Measured properties

compound & method & refractive index \\
\hline
CsI (at 2200 nm) & experiment & 1.75 \\
K2PtCl6 (Fm-3m, at 589 nm) & experiment & 1.825 \\
NaBF4 (at 589 nm, ferrucite, least principal value) & experiment & 1.301 \\
SiO2 (amorphous, at 185.2 nm, fused quartz) & experiment & 1.5743 \\
Hg2Cl2 (at 671 nm, tetragonal, in the basal plane) & experiment & 1.9553 \\
Ca2SiO4 (at 589 nm, γ, greatest principal value) & experiment & 1.654 \\
ZnSiAs2 (long-wavelength electronic limit, in the basal plane) & experiment & 3.1685 \\
ZnS (long-wavelength limit, n infinity) & experiment & 2.267 \\
Rb (film, at 253.6 nm) & experiment & 1.031 \\
CaMg0.8Fe0.2SiO4 (at 589 nm, monticellite, least principal value) & experiment & 1.654 \\
AlF3 (film, at 550 nm) & experiment & 1.38 \\
Ca3Al2(SiO4)3 (Ia-3d, at 589 nm, grossularite garnet, natural gem) & experiment & 1.745 \\
ThSiO4 (I41/amd, at 589 nm, thorite, in the basal plane) & experiment & 1.8 \\
K5Pr(SO4)4 (at 591 nm, greatest principal value) & experiment & 1.586 \\
Ce2(SO4)3(H2O)2 (at 589 nm, β, least principal value) & experiment & 1.645 \\
Ba(UO2)2(PO4)2(H2O)10 (P4/nnc, at 589 nm, uranocircite II, least principal value) & experiment & 1.574 \\
Na2B4O7(H2O)10 (at 656 nm, borax, middle principal value) & experiment & 1.4669 \\
PbCO3 (Pnma, at 589 nm, cerussite, middle principal value) & experiment & 2.074 \\
LiSrAlF6 (P-31c, lightly Cr-doped, along c) & experiment & 1.407 \\
KNO3 (at 589 nm, orthorhombic, greatest principal value, 298 K) & experiment & 1.5064 \\
SnO2 (P42/mnm, at 585 nm, cassiterite, along c) & experiment & 2.0972 \\
Tl2Cd2(SO4)3 (at 589 nm, langbeinite) & experiment & 1.73 \\
GaAs (F-43m, at 1435 nm, zincblende) & experiment & 3.4 \\
CaTiO3 (at 589 nm, perovskite, mean index, synthetic) & experiment & 2.4 \\
K8H6(SO4)7 (at 589 nm, misenite, greatest principal value) & experiment & 1.487 \\
Na2B4O7(H2O)10 (at 589 nm, borax, single value) & experiment & 1.47 \\
CdSiO3 (at 589 nm) & experiment & 1.739 \\
BaSi2Al2O8 (at 589 nm, uniaxial form, in the basal plane) & experiment & 1.57 \\
AgBr (at 589 nm, bromargyrite) & experiment & 2.25 \\
KClO4 (at 656.3 nm, greatest principal value) & experiment & 1.475 \\
ZrSiO4 (I41/amd, at 589 nm, zircon, along c) & experiment & 1.99 \\
KAlSi3O8 (at 589 nm, orthoclase, natural gem, least principal value) & experiment & 1.52 \\